Gap
- dirhodium phosphide (Rh2P): 0 eV
- Al1.04In0.96P2: 2.3 eV
- Ga0.51In0.49P: 1.9 eV
- dicalcium diphosphate (Ca2P2O7): 8.3 eV